Laboratory data

When Gd (P63/mmc, hcp) is measured, the density is 7.9 g/cm³. Researchers measured Ba(OH)2 (monoclinic) and found that its density is 4.5 g/cm³. When KFe2(PO4)2(OH)(H2O)2 (P21/c, leucophosphite, calculated from X-ray cell) is measured, the density is 2.9 g/cm³. Researchers measured Na3AlF6 (cryolite, specific gravity) and found that its density is 3 g/cm³. When Sm (Sm type) is measured, the density is 7.5 g/cm³. When CoO (Fm-3m, rock salt, X-ray density, 300 K) is measured, the density is 6.4 g/cm³. When NaCl is measured, the density is 2.1 g/cm³. Researchers measured Gd6Cu8Ge8 (Immm, Gd6Cu8Ge8 type) and found that its density is 8.2 g/cm³. Researchers measured As2O3 (monoclinic) and found that its density is 4.2 g/cm³. Researchers measured AlFe24O6(PO4)17(OH)12(H2O)75 (cacoxenite, hexagonal, calculated from cell) and found that its density is 2.2 g/cm³. Researchers measured CaMgSi2O6 (diopside, from specific gravity, natural gem material) and found that its density is 3.3 g/cm³. When Mg2B2O5(H2O) (ascharite) is measured, the density is 2.6 g/cm³. When EuB6 (nominal MB6, borothermal reduction) is measured, the density is 4.9 g/cm³. Researchers measured GdH2 and found that its density is 7.1 g/cm³. Researchers measured NaCl (crystal at melting point, 1077 K) and found that its density is 1.9 g/cm³. Researchers measured MnHfF6 (powder, X-ray density) and found that its density is 4.2 g/cm³. When Na2SiO3 (298 K) is measured, the density is 2.6 g/cm³. When Mg3(PO4)2(H2O)22 (P-1, polymorph II) is measured, the density is 1.6 g/cm³. Researchers measured Tl2SiF6(H2O)2 and found that its density is 5.7 g/cm³. When NH4Al(SeO4)2(H2O)12 (alum, 298 K) is measured, the density is 1.9 g/cm³. Researchers measured TiN (Fm-3m, B1, calculated from lattice constant) and found that its density is 5.4 g/cm³. Researchers measured AlPO4(H2O)2 (variscite) and found that its density is 2.5 g/cm³. When S (face-centred orthorhombic, 293 K) is measured, the density is 2.1 g/cm³. When SrF2 is measured, the density is 4.2 g/cm³. When PbCrO4 (given as specific gravity) is measured, the density is 6.1 g/cm³. Researchers measured EuF2 (cubic) and found that its density is 6.5 g/cm³. When Li2ZnGeSe4 (monoclinic, calculated from X-ray cell) is measured, the density is 4.2 g/cm³. When MnCl2 (trigonal) is measured, the density is 3 g/cm³. Researchers measured Fe0.170Mg0.830SO4(H2O)7 (rhombic, 293 K) and found that its density is 1.7 g/cm³. Researchers measured CdSiO3 (orthorhombic, 298 K) and found that its density is 4.9 g/cm³. Researchers measured MgO (magnesia) and found that its density is 3.6 g/cm³. Researchers measured USi2 (body-centred tetragonal, theoretical density) and found that its density is 9 g/cm³.